{"formula": "Fe3B (tetragonal, theoretical density)", "source": "experimental", "density [g/cm³]": 7.3}
{"formula": "Al2O3 (γ (cubic))", "source": "experimental", "density [g/cm³]": 3.67}
{"formula": "CaFeSbAs2O7 (I41/a, stenhuggarite, calculated from X-ray cell)", "source": "experimental", "density [g/cm³]": 4.56}
{"formula": "As4S (duranusite, calculated density)", "source": "experimental", "density [g/cm³]": 4.5}
{"formula": "PdSi (Pnma, MnP type)", "source": "experimental", "density [g/cm³]": 7.62}
{"formula": "CaZn2(AsO4)2(H2O) (C2/c, prosperite, calculated from X-ray cell)", "source": "experimental", "density [g/cm³]": 4.408}
{"formula": "Cu2MnGeSe4 (orthorhombic, experimental density)", "source": "experimental", "density [g/cm³]": 5.27}
{"formula": "RbCdI3(H2O) (Cc)", "source": "experimental", "density [g/cm³]": 3.9}
{"formula": "C (graphite)", "source": "experimental", "density [g/cm³]": 2.1}
{"formula": "CaCO3 (R-3c, calcite, calculated from X-ray cell parameters)", "source": "experimental", "density [g/cm³]": 2.71}
{"formula": "KPb(UO2)7O5(OH)7(H2O)8 (P21/c, gauthierite, calculated from X-ray cell and empirical formula)", "source": "experimental", "density [g/cm³]": 5.437}
{"formula": "Pd77.5Si16.5Cu6 (amorphous, metallic glass, 298 K)", "source": "experimental", "density [g/cm³]": 10.52}
{"formula": "AgCl (160 K)", "source": "experimental", "density [g/cm³]": 5.652}
{"formula": "SrI2 (288 to 298 K)", "source": "experimental", "density [g/cm³]": 4.54}
{"formula": "IrAsSb (P21/c, arsenopyrite, 298 K)", "source": "experimental", "density [g/cm³]": 11.04}
{"formula": "CaCuAlSi2O6(OH)3 (C2/m, papagoite)", "source": "experimental", "density [g/cm³]": 3.25}
{"formula": "BaNa0.5I0.5O3 (perovskite, X-ray density)", "source": "experimental", "density [g/cm³]": 5.98}
{"formula": "Au (hammered)", "source": "experimental", "density [g/cm³]": 19.35}
{"formula": "HfC (Fm-3m, B1 (rock-salt), calculated from X-ray lattice constant)", "source": "experimental", "density [g/cm³]": 12.76}
{"formula": "V5Si3", "source": "experimental", "density [g/cm³]": 5.32}
{"formula": "Al2SiO5 (Pnma, sillimanite, from X-ray cell)", "source": "experimental", "density [g/cm³]": 3.2386}
{"formula": "NaAlSi3O8 (albite, peristerite variety)", "source": "experimental", "density [g/cm³]": 2.62}
{"formula": "LiIn(WO4)2", "source": "experimental", "density [g/cm³]": 7.31}
{"formula": "Al5.03Ge0.97Pb0.15Nd0.06O9.71 (P21212, mullite)", "source": "experimental", "density [g/cm³]": 3.79}
{"formula": "Cu2S (P21/c, chalcocite)", "source": "experimental", "density [g/cm³]": 5.8}
{"formula": "Ag2SeO3 (298 K)", "source": "experimental", "density [g/cm³]": 5.93}
{"formula": "Mg(PO3)2 (amorphous, melt-quenched glass)", "source": "experimental", "density [g/cm³]": 2.43}
{"formula": "W (Im-3m, bcc)", "source": "experimental", "density [g/cm³]": 19.41}
{"formula": "Ir (273 K)", "source": "experimental", "density [g/cm³]": 22.38}
{"formula": "CaMg(CO3)2 (dolomite, given as specific gravity, Fe-free)", "source": "experimental", "density [g/cm³]": 2.86}
{"formula": "KAl2(AlSi3O10)(OH)2 (muscovite)", "source": "experimental", "density [g/cm³]": 2.84}
{"formula": "Mn(NO3)2(H2O)4 (298 K)", "source": "experimental", "density [g/cm³]": 2.13}